Laboratory data

Q: What Curie temperature has been measured for ErGa?
A: 32 K.

Task: give the experimental result for LiMnCrF6.
Answer: Curie temperature 23 K

Q: What Curie temperature has been measured for Gd0.45Er0.55NiAl?
A: 23 K.

Q: What Curie temperature has been measured for Fe0.7Si0.3 (amorphous)?
A: 580 K.

Q: What Curie temperature has been measured for Tb (hcp)?
A: 218 K.

Q: What Curie temperature has been measured for Fe2Cr0.95Mn0.05Al (simple cubic, disordered)?
A: 373 K.

Task: give the experimental result for La0.7Ca0.3Mn0.92Zn0.08O3.
Answer: Curie temperature 100 K

Q: What Curie temperature has been measured for Fe77Cr8B15 (amorphous)?
A: 375 K.

Task: give the experimental result for La0.7Sr0.3Mn0.9Ti0.1O3 (R-3c, polycrystal).
Answer: Curie temperature 266 K

Q: What Curie temperature has been measured for GdFe10V2?
A: 616 K.

Task: give the experimental result for Rh2MnAl (B2, approximate).
Answer: Curie temperature 95 K

Q: What Curie temperature has been measured for FeRh (Pm-3m, polycrystal, CsCl-type, 52.0 at.% Rh; ferromagnetic phase stable above about 350 K)?
A: 675 K.

Task: give the experimental result for ErRh1.1Sn3.6.
Answer: Curie temperature 0.46 K

Q: What Curie temperature has been measured for Eu8Ga16Ge30 (Pm-3n, type-I clathrate)?
A: 35 K.

Q: What Curie temperature has been measured for Fe80B16Zr4 (amorphous)?
A: 531 K.

Q: What Curie temperature has been measured for BaFe12O19 (hexaferrite)?
A: 725 K.